Measured properties

- (H3O)2SO4 (directly measured density): density (experimental) 1.761 g/cm³
- C (P63/mmc, graphite): density (experimental) 2.23 g/cm³
- NaNO3 (nitratite, specific gravity): density (experimental) 2.29 g/cm³
- Ni3(PO4)2(H2O)8 (C2/m, arupite, calculated from X-ray cell): density (experimental) 2.85 g/cm³
- CoI2: density (experimental) 5.58 g/cm³
- BeAl2O4 (chrysoberyl, colorless natural crystal): density (experimental) 3.7 g/cm³
- ZnS (F-43m, sphalerite): density (experimental) 4.089 g/cm³
- MgY2S4 (Pnma, α, Yb3S4 type, low-temperature modification): density (experimental) 3.62 g/cm³
- FeAl2(PO4)2(OH)2(H2O)6 (vauxite, specific gravity): density (experimental) 2.45 g/cm³
- Sb2Te3 (solid at melting point, 895 K): density (experimental) 6.29 g/cm³
- Ni5.45GeTe2 (tetragonal): density (experimental) 8.35 g/cm³
- BiI3 (R-3, rhombohedral, layered): density (experimental) 5.78 g/cm³
- Ge(SO4)2: density (experimental) 3.92 g/cm³
- CaWO4 (scheelite, specific gravity, rounded to one figure): density (experimental) 6 g/cm³
- Al (80 K): density (experimental) 2.7314 g/cm³
- BaCrO4 (powder, pigment, specific gravity): density (experimental) 4.49 g/cm³